| compound | superconducting temperature [K], lab-measured |
|---|---|
| YBa2Cu3O7 (film, transition midpoint, undoped 1.8 um film on buffered Ni-W tape) | 89.1 |